Experimental results

formula & method & formation enthalpy [kJ/mol] \\
\hline
CoSi (298 K) & experiment & -100.4 \\
UOCl2 (298.15 K) & experiment & -1069.3 \\
Ag2ZnGeS4 (from equilibrium with GeS, GeS2 and ZnS, extrapolated from about 500 K, 298.15 K) & experiment & -449.2 \\
CrH (298 to 423 K) & experiment & -6 \\
Fe3O4 (spinel, 298 K) & experiment & -1117 \\
CdSiO3 (298 K) & experiment & -1189 \\
Cu2S (chalcocite, 298 K) & experiment & -79.5 \\
As2Te3 (monoclinic, 298.15 K) & experiment & -37.7 \\
CuO (tenorite, 298 K) & experiment & -157.3 \\
SrCO3 (strontianite, 298.15 K) & experiment & -1218.7 \\
N2O5 (solid, 298 K) & experiment & -41.3 \\
Cs3NpO2Cl4 (298.15 K) & experiment & -2449.1 \\
RuSe2 (298 K) & experiment & -175.3 \\
Al2Si4O10(OH)2 (pyrophyllite, 298.15 K) & experiment & -5640 \\
As2O3 (298 K) & experiment & -619 \\
LaH2 (298 K) & experiment & -189.12 \\
Ca2Mg5Si8O22(OH)2 (tremolite, 298 K) & experiment & -12359 \\
ZnS (298 K) & experiment & -202.9 \\
ZrB2 (hexagonal, 298 K) & experiment & -323.8 \\
CrSi2 (298 K) & experiment & -83.7 \\
SnS (marked uncertain, 298 K) & experiment & -100.4 \\
KAl3(SO4)2(OH)6 (alunite, synthetic, almost stoichiometric, 298 K) & experiment & -5169.8 \\
Ni7S6 & experiment & -549 \\
Fe2O3 (hematite, 298 K) & experiment & -824 \\